## U (α)
Experimental results
elastic constant C11: 214.8 GPa

## Cd
Experimental results
elastic constant C11: 109 GPa

## ThO2 (cubic, 298 K)
Experimental results
elastic constant C11: 367 GPa

## TiO2 (rutile)
Experimental results
elastic constant C11: 267.4 GPa

## Ti0.27V0.73 (Im-3m, bcc, 300 K)
Experimental results
elastic constant C11: 192.6 GPa

## H2O (hexagonal ice, 257 K)
Experimental results
elastic constant C11: 13.3 GPa

## Ni (magnetically saturated)
Experimental results
elastic constant C11: 253 GPa

## Al2O3 (300 K)
Experimental results
elastic constant C11: 497.2 GPa

## UO2 (Fm-3m, fluorite)
Experimental results
elastic constant C11: 396 GPa

## KAl3Si3O10(OH)2 (muscovite)
Experimental results
elastic constant C11: 178 GPa

## Si (rounded, listed as longitudinal stiffness, 298 K)
Experimental results
elastic constant C11: 170 GPa

## Hf (hexagonal, 293 K)
Experimental results
elastic constant C11: 181.1 GPa

## PbTe (Fm-3m, altaite, 298 K)
Experimental results
elastic constant C11: 107.2 GPa

## Tl (hexagonal, adiabatic, 298 K)
Experimental results
elastic constant C11: 40.8 GPa

## KCl (80 K)
Experimental results
elastic constant C11: 48.07 GPa

## C (Fd-3m, diamond, 13C enriched (13C fraction 0.992))
Experimental results
elastic constant C11: 1079.2 GPa

## CsBr (cubic, 298 K)
Experimental results
elastic constant C11: 30.7 GPa

## KNbO3 (cubic)
Experimental results
elastic constant C11: 255 GPa

## Zn (hexagonal, adiabatic, 295 K)
Experimental results
elastic constant C11: 163.68 GPa

## ZnO (Li-doped, high resistivity, 800 C annealed)
Experimental results
elastic constant C11: 209.6 GPa

## Pb0.9823Tl0.0177 (77 K)
Experimental results
elastic constant C11: 54.12 GPa

## V (cubic, 298 K)
Experimental results
elastic constant C11: 230 GPa

## UAl2 (cubic, 298 K)
Experimental results
elastic constant C11: 170.4 GPa

## Fe
Experimental results
elastic constant C11: 238 GPa

## GaSb (cubic)
Experimental results
elastic constant C11: 88.3 GPa

## PbZrO3 (cubic perovskite, paraelectric phase, about 151 K above the antiferroelectric transition)
Experimental results
elastic constant C11: 212.3 GPa

## BaSO4 (baryte)
Experimental results
elastic constant C11: 89 GPa

## H2O (ice, 150 K)
Experimental results
elastic constant C11: 15 GPa

## NaCl (halite, 500 K)
Experimental results
elastic constant C11: 41.16 GPa

## InSb (adiabatic, 298 K)
Experimental results
elastic constant C11: 67 GPa

## W
Experimental results
elastic constant C11: 521 GPa

## SiO2 (quartz, 293 K)
Experimental results
elastic constant C11: 86.7 GPa